Reported measurements

Experiment gives ZnO a static permittivity of 7.77. Experiment gives Al2O3 (amorphous, film, approximate, reactively sputtered film) a static permittivity of 8. Experiment gives As2S3 (amorphous, 10^3-10^6 Hz) a static permittivity of 8.1. Experiment gives Bi12GeO20 (cubic, free (constant stress)) a static permittivity of 41. Experiment gives Pb0.988(Ti0.48Zr0.52)0.976Nb0.024O3 (ceramic, poled, along poling axis, constant strain (clamped)) a static permittivity of 830. Experiment gives BeAl2O4 (at 1 MHz, average over directions, Cr-doped synthetic) a static permittivity of 8.93. Experiment gives KBr a static permittivity of 4.78. Experiments find that InSb (low frequency) has a static permittivity of 17.7. Experiments find that Ta2O5 (film, anodic oxide grown on Ta/N) has a static permittivity of 27. Experiments find that SnO2 (ceramic) has a static permittivity of 9. Experiments find that Ba5TbTi3V7O30 (at 1 kHz, 298 K) has a static permittivity of 671. Experiments find that HfO2 (film, solution-processed, annealed at 200-400 C, approximate) has a static permittivity of 12.4. Experiments find that Al2O3 (ceramic, 99.5% Al2O3, dense, at 8500 MHz, 573 K) has a static permittivity of 9.61. Experiments find that BaTiO3 (ceramic, poled ceramic, clamped, along perpendicular to poling axis) has a static permittivity of 1115. Experiment gives FeCO3 (R-3c, siderite, older method, natural crystal, along c) a static permittivity of 6.8. Experiment gives BaTiO3 (tetragonal (4mm), unclamped, in the basal plane) a static permittivity of 2920.